- Pt (polycrystal, annealed, commercial purity): Young's modulus (experimental) 170 GPa
- Zr (hcp): Young's modulus (experimental) 98 GPa
- ZnO (polycrystal, 298 K): Young's modulus (experimental) 125 GPa
- Al2O3 (ceramic, commercial AD-99 alumina, specific gravity 3.83, not fully dense): Young's modulus (experimental) 345 GPa
- Al (293 K): Young's modulus (experimental) 70 GPa
- Al (EC grade conductor aluminum): Young's modulus (experimental) 69 GPa
- Sn: Young's modulus (experimental) 54 GPa
- Ni (polycrystal, commercial purity (N02200), 298 K): Young's modulus (experimental) 207 GPa
- SiC (1073 K): Young's modulus (experimental) 371 GPa
- Ti (P63/mmc, α, approximate value, 298 K): Young's modulus (experimental) 105 GPa
- Li0.6Si (film, electrochemically lithiated): Young's modulus (experimental) 58 GPa
- Mo2C (β, hexagonal): Young's modulus (experimental) 540 GPa
- ZrSiO4 (I41/amd, ceramic, zircon, sintered thin rods, 523 K): Young's modulus (experimental) 221 GPa
- Fe (α, along [100]): Young's modulus (experimental) 126 GPa
- SiC (ceramic, sintered with Al2O3 additive, high-purity beta-SiC powder, 298 K): Young's modulus (experimental) 426 GPa
- Sb: Young's modulus (experimental) 78 GPa
- Cu (polycrystal, oxygen-free copper, 99.95%): Young's modulus (experimental) 117 GPa
- BaTiO3 (ceramic, poled ceramic, 298 K): Young's modulus (experimental) 110 GPa
- Si (Fd-3m, diamond, along [110], 298 K): Young's modulus (experimental) 170 GPa
- Al2O3 (sapphire, whisker, near structural perfection, along c, 298 K): Young's modulus (experimental) 462 GPa
- Ta (fibre or wire, along its axis): Young's modulus (experimental) 193 GPa
- Zr (P63/mmc, α (hcp)): Young's modulus (experimental) 99 GPa
- MgO (Fm-3m, polycrystal, NaCl type): Young's modulus (experimental) 310 GPa
- Al2O3 (ceramic): Young's modulus (experimental) 378 GPa
- Al2O3 (ceramic, 99.5% alumina, >99% dense, microwave-annealed 1400 C, 50 mm tile): Young's modulus (experimental) 370 GPa
- Mn (polycrystal, α, annealed, 298 K): Young's modulus (experimental) 198 GPa
- WC (hexagonal): Young's modulus (experimental) 707 GPa
- Cu (polycrystal, annealed wire): Young's modulus (experimental) 118 GPa
- Zn (polycrystal, rolled): Young's modulus (experimental) 90 GPa
- C (film, diamond, nanocrystalline film, nucleation density above 1e12 cm-2): Young's modulus (experimental) 1120 GPa
- Si (Fd-3m, diamond): Young's modulus (experimental) 167 GPa
- TiB2 (ceramic): Young's modulus (experimental) 556 GPa